[experimental] KH2AsO4 (tetragonal, point group -42m, r63, unclamped): Pockels coefficient = 10.9 pm/V
[experimental] GaAs (at 1064 nm, r231 (r41)): Pockels coefficient = 1.2 pm/V
[experimental] LiNbO3 (r33, stoichiometric): Pockels coefficient = 30 pm/V
[experimental] NH4H2PO4 (at 550 nm, r41, 298 K): Pockels coefficient = 23.76 pm/V
[experimental] LiTaO3 (trigonal, r22, congruent): Pockels coefficient = 1 pm/V
[experimental] BaTiO3 (at 514.5 nm, tetragonal, r33, unclamped, 296 K): Pockels coefficient = 97 pm/V
[experimental] KNbO3 (orthorhombic, r51): Pockels coefficient = 105 pm/V
[experimental] ZnS (F-43m, at 3390 nm, sphalerite, r41, clamped): Pockels coefficient = -1.4 pm/V
[experimental] NH4H2PO4 (r63, clamped, sign not determined): Pockels coefficient = 4.1 pm/V
[experimental] NH4H2AsO4 (at 550 nm, r63, unclamped): Pockels coefficient = 9.2 pm/V
[experimental] Ba2(K0.9Na0.1)Nb5O15 (effective r_c = (n3/n1)^3 r33 - r13, unclamped): Pockels coefficient = 52 pm/V
[experimental] NH4H2PO4 (longitudinal field along z): Pockels coefficient = 8.5 pm/V